ScRh₂ is a metal (Eg = 0 eV). NbRe has no energy gap: it is a metal.